Laboratory data

[measured] BaF2 (adiabatic, from single-crystal elastic constants, 298 K): bulk modulus = 58.4 GPa
[measured] C (Fd-3m, diamond, from measured c11 and c12, 298 K): bulk modulus = 444.8 GPa
[measured] CaMg(CO3)2 (R-3, dolomite): bulk modulus = 94 GPa
[measured] P (powder, orthorhombic): bulk modulus = 36 GPa
[measured] MgO (isothermal): bulk modulus = 159.9 GPa
[measured] NaF (298 K): bulk modulus = 46 GPa
[measured] V3Si: bulk modulus = 177 GPa
[measured] Fe3O4 (Fd-3m, powder, spinel, isothermal, 2nd-order Birch-Murnaghan fit, K'=4 fixed, 500 K): bulk modulus = 178 GPa